| Material | Gap (eV) |
|---|---|
| bismuth(III) oxychloride | 3.22 |
| lutetium orthovanadate (LuVO4) | 3.8 |